Reported measurements

In the laboratory, Y2O3 shows a Vickers or Knoop hardness of 6.9 GPa.
In the laboratory, USi2 (I41/amd, ThSi2 type) shows a Vickers or Knoop hardness of 6.9 GPa.